Reported measurements

Task: give the experimental result for PbS (300 K).
Answer: hole mass 0.25 m_e

Task: give the experimental result for Ge.
Answer: hole mass 0.35 m_e